compound	linear thermal expansion coefficient (experimental) [10⁻⁶/K]
KLiPt(CN)4(H2O)2 (along c, 295 K)	150